In the laboratory, Nd4O4Se3 (powder, orthorhombic) shows a unit cell of a = 8.44 Å, b = 12.71 Å, c = 3.96 Å.
In the laboratory, Cu4SnS4 (β, orthorhombic, 298 K) shows a unit cell of a = 13.566 Å, b = 7.689 Å, c = 6.416 Å.
According to lab measurements, Fe4Gd4C7 (tetragonal) has a unit cell of a = 7.045 Å, c = 10.23 Å.
According to lab measurements, NaNO3 (R-3c, soda-niter) has a unit cell of a = 5.08 Å, c = 16.84 Å.
In the laboratory, ZnGa2Te4 (defect chalcopyrite or defect stannite, 298 K) shows a unit cell of a = 5.92 Å, c = 11.8 Å.
According to lab measurements, CrO3 (orthorhombic) has a unit cell of c = 4.796 Å.
According to lab measurements, AgCuF3 (monoclinic distorted perovskite) has a unit cell of a = 4.06 Å, b = 3.83 Å, c = 4.06 Å.
In the laboratory, Hf2Al3 (orthorhombic) shows a unit cell of a = 9.52 Å, b = 13.76 Å, c = 5.52 Å.
According to lab measurements, MgGa2O4 (Fd-3m, polycrystal, spinel, quenched) has a unit cell of a = 8.279 Å.
In the laboratory, Np (Im-3m, γ, 873 K) shows a unit cell of a = 3.52 Å.
According to lab measurements, Ta2N (P63/mmc, W2C type, homogeneity range TaN0.36-TaN0.5) has a unit cell of a = 3.042 Å, c = 4.923 Å.
According to lab measurements, Dy2Si3O3N4 (P-421m) has a unit cell of a = 7.6 Å, c = 4.93 Å.
According to lab measurements, Cu2CoSiS4 (tetragonal) has a unit cell of a = 5.27 Å.
According to lab measurements, Ca3(PO4)2 (α-TCP) has a unit cell of a = 12.859 Å, b = 27.354 Å, c = 15.222 Å.
According to lab measurements, La0.6Rh4P12 (Im-3, filled skutterudite) has a unit cell of a = 8.058 Å.
According to lab measurements, SmVO3 (orthorhombic perovskite, Pbnm, 298 K) has a unit cell of a = 5.395 Å, b = 5.601 Å, c = 7.683 Å.
In the laboratory, HoNiIn (P-62m, Fe2P type) shows a unit cell of a = 7.485 Å, c = 3.749 Å.
According to lab measurements, Li2B4O7 (I41cd, diomignite, synthetic) has a unit cell of a = 9.479 Å, c = 10.29 Å.
In the laboratory, CaCO3 (aragonite) shows a unit cell of a = 4.95 Å, b = 7.956 Å, c = 5.732 Å.
In the laboratory, LiFePO4 (triphylite) shows a unit cell of a = 4.69 Å, b = 10.286 Å, c = 5.987 Å.
According to lab measurements, Ta3O7F (orthorhombic) has a unit cell of b = 10.496 Å.
In the laboratory, Ag3SbS3 (pyrostilpnite) shows a unit cell of a = 6.84 Å, b = 15.84 Å, c = 6.24 Å.
According to lab measurements, AlN has a unit cell of a = 3.112 Å, c = 4.98 Å.
According to lab measurements, Mg3Si4O10(OH)2 (talc) has a unit cell of a = 5.27 Å, b = 9.12 Å, c = 18.85 Å.